Experimental results

[experimental] NaCa3(UO2)(CO3)3(SO4)F(H2O)4 (dehydrated schröckingerite, hexagonal, dehydrated over H2SO4): unit cell = a = 9.72 Å, c = 11.03 Å
[experimental] Nb2O5 (H, α-monoclinic): unit cell = c = 19.39 Å
[experimental] CuCe3SnS7 (hexagonal): unit cell = c = 6.015 Å
[experimental] Co3Sn2S2 (rhombohedral, 123 K): unit cell = a = 5.361 Å, c = 13.136 Å
[experimental] (NH3OH)Al(SO4)2(H2O)12 (Pa-3, α-alum): unit cell = a = 12.328 Å
[experimental] (NH4)2NiF4 (I4/mmm, K2NiF4 type): unit cell = a = 4.084 Å, c = 13.79 Å
[experimental] Ge (tetragonal high density form, high-density form obtained above 120 kbar): unit cell = a = 5.93 Å, c = 6.98 Å
[experimental] CaB6O10(H2O)4 (nobleite): unit cell = a = 14.56 Å, b = 8.016 Å, c = 9.838 Å
[experimental] LiIn (Fd-3m, powder, NaTl type, 300 K): unit cell = a = 6.797 Å
[experimental] Mg10Si3O14(OH)4 (superhydrous phase B, 300 K): unit cell = a = 5.108 Å
[experimental] Ti3O (P-31c, 298 K): unit cell = a = 5.141 Å, c = 9.533 Å
[experimental] CoCl2 (R-3m, CdCl2 type): unit cell = a = 3.54 Å
[experimental] ReF6 (cubic, high-temperature form, above -3.45 C): unit cell = a = 6.26 Å
[experimental] TiMo0.03 (P63/mmc, hcp (α-Ti), 298 K): unit cell = a = 2.934 Å, c = 4.675 Å
[experimental] SiB6 (orthorhombic): unit cell = a = 14.47 Å, b = 18.35 Å, c = 9.946 Å
[experimental] Yb5Sn3S12 (orthorhombic): unit cell = a = 3.9 Å, b = 11.46 Å, c = 20.18 Å
[experimental] Na2SO4 (orthorhombic): unit cell = a = 5.863 Å, b = 12.304 Å, c = 9.821 Å
[experimental] Ni3CO3(OH)4(H2O)4 (zaratite): unit cell = a = 6.16 Å
[experimental] SiO2 (α-quartz): unit cell = a = 4.91 Å, c = 5.41 Å
[experimental] TaSe2 (6R): unit cell = a = 3.456 Å
[experimental] MgH2 (P42/mnm, β, rutile type): unit cell = a = 4.52 Å, c = 3.025 Å
[experimental] HfS2 (P-3m1): unit cell = a = 3.623 Å
[experimental] Cr (293 K): unit cell = a = 2.885 Å
[experimental] Ca10(AsO4)6Cl2 (apatite): unit cell = a = 10.04 Å, c = 6.83 Å
[experimental] ZnTe (bulk value): unit cell = a = 6.1 Å
[experimental] ZnTl4(P3O9)2: unit cell = a = 7.213 Å, c = 19.625 Å
[experimental] BaBi4Ti4O15 (tetragonal perovskite-type subcell): unit cell = a = 3.84 Å
[experimental] WC (simple hexagonal): unit cell = a = 2.9 Å, c = 2.831 Å
[experimental] UN (Fm-3m, rock-salt, 298 K): unit cell = a = 4.889 Å
[experimental] Tl3AsSe3 (R3m): unit cell = a = 9.87 Å, c = 7.094 Å
[experimental] NaBrO3 (P213, NaClO3 type): unit cell = a = 6.69 Å
[experimental] MoS2: unit cell = a = 3.15 Å, c = 12.3 Å